Values from experiment

Measurements on BeSO4(H2O)4 (at 656 nm, in the basal plane) yield a refractive index of 1.5.

Measurements on K2AlSO4F3 (at 589 nm, only one index listed) yield a refractive index of 1.4.

By experiment, one obtains for CaNd(CO3)2(OH)(H2O) (Pm, at 589 nm, calcioancylite-(Nd), middle principal value) a refractive index of 1.7.

Measurements on C (at 600 nm, graphite, in the basal plane) yield a refractive index of 2.8.

By experiment, one obtains for SiC (at 589 nm, α, greatest principal value) a refractive index of 2.7.

By experiment, one obtains for Al2O3 (at 400 nm, sapphire, in the basal plane, 298 K) a refractive index of 1.8.

Measurements on Bi12GeO20 (at 633 nm) yield a refractive index of 2.5.

Measurements on Ca3SiO5 (at 589 nm, along c) yield a refractive index of 1.7.

By experiment, one obtains for Sb2O3 (Pccn, at 589 nm, valentinite, anisotropic crystal) a refractive index of 2.4.

By experiment, one obtains for K2ZrSi6O15 (at 589 nm, dalyite, least principal value) a refractive index of 1.6.

By experiment, one obtains for BeMn(PO4)(OH) (P21/c, at 589 nm, väyrynenite, least principal value) a refractive index of 1.6.

By experiment, one obtains for K (at 546 nm, bulk, measured behind glass) a refractive index of 0.06.

By experiment, one obtains for CuGaS2 (I-42d, at 550 nm, along c) a refractive index of 2.8.

By experiment, one obtains for NiSiF6(H2O)6 (at 486 nm, along c) a refractive index of 1.4.

Measurements on H2O (at 589 nm, ice, hexagonal, in the basal plane) yield a refractive index of 1.3.

Measurements on KH2PO4 (at 1152.28 nm, in the basal plane) yield a refractive index of 1.5.